Researchers measured Gd0.9Tb0.1 and found that its Curie temperature is 286 K.
Researchers measured Ni45Mn36.5In13.5Co5 (as-prepared rapidly quenched glass-coated microwire, approximate) and found that its Curie temperature is 260 K.